In the laboratory, SmF3 (4f, ionization energy from vacuum level, main peak, for Sm) shows a core-level binding energy of 14.1 eV.

In the laboratory, Ce (5s, for Ce) shows a core-level binding energy of 37 eV.

In the laboratory, Pb (4s, for Pb) shows a core-level binding energy of 891.8 eV.

According to lab measurements, Cu2O (film, Cu 2p3/2, oxide film on copper, for Cu) has a core-level binding energy of 932.1 eV.